Q: What refractive index has been measured for LiTaO3 (at 600 nm, 0.02% Fe-doped, in the basal plane)?
A: 2.18.

Task: give the experimental result for Si (at 10000 nm, 500 K).
Answer: refractive index 3.4524

Task: give the experimental result for AlPO4(H2O)2 (at 589 nm, variscite, approximate value, middle principal value).
Answer: refractive index 1.57

Task: give the experimental result for Mn2SiO4 (at 589 nm, olivine, middle principal value).
Answer: refractive index 1.786

Q: What refractive index has been measured for ZrSiO4 (I41/amd, at 589 nm, zircon, in the basal plane)?
A: 1.923.

Task: give the experimental result for MoSi2 (I4/mmm, at 1239.8 nm, C11b, along c).
Answer: refractive index 5.212

Task: give the experimental result for LiF (at 200 nm, read from a plotted curve).
Answer: refractive index 1.441

Q: What refractive index has been measured for PbO (average index)?
A: 2.61.

Q: What refractive index has been measured for CsI (at 2000 nm, cubic, 298 K)?
A: 1.7465.

Task: give the experimental result for NaAlSi3O8 (P-1, at 589 nm, albite, low temperature modification, natural mineral, 0-10 mol% anorthite, middle principal value).
Answer: refractive index 1.5326

Task: give the experimental result for PbO2 (tetragonal, 293 K).
Answer: refractive index 2.229

Q: What refractive index has been measured for NH4H2PO4 (at 529.1 nm, in the basal plane)?
A: 1.5277.

Task: give the experimental result for Na0.784Ca0.216Al1.216Si2.784O8 (at 589 nm, low plagioclase (oligoclase), greatest principal value).
Answer: refractive index 1.5467

Q: What refractive index has been measured for SiO2 (at 1541.4 nm, hexagonal, along c, 291 K)?
A: 1.5363.

Q: What refractive index has been measured for Ca4O3Cl2(H2O)15 (at 589 nm, greatest principal value)?
A: 1.543.

Task: give the experimental result for LiF (film, approximate).
Answer: refractive index 1.36